Reported measurements

By experiment, one obtains for Pb1.17Bi1.83S3.74Cl0.17Se0.09 (chlorine-bearing galenobismutite, orthorhombic) a unit cell of a = 11.832 Å, b = 14.64 Å, c = 4.082 Å. Measurements on ZnYb4S7 (monoclinic) yield a unit cell of a = 12.57 Å, b = 3.8 Å, c = 11.32 Å. Measurements on V3S (α (high-temperature), tI32) yield a unit cell of a = 9.47 Å, c = 4.589 Å. Measurements on K4Mg4(SO4)4Cl4(H2O)11 (kainite) yield a unit cell of a = 19.72 Å, b = 16.23 Å, c = 9.53 Å. Measurements on Mo17O47 (orthorhombic) yield a unit cell of a = 21.615 Å, b = 19.632 Å, c = 3.951 Å. Measurements on UP2O7 (K6_1 type, cubic) yield a unit cell of a = 8.63 Å. By experiment, one obtains for Ge3Bi2Te6 (trigonal) a unit cell of c = 62.567 Å. Measurements on YbGaZn9O12 (R-3m, (1,9)-type) yield a unit cell of a = 3.296 Å, c = 87.66 Å.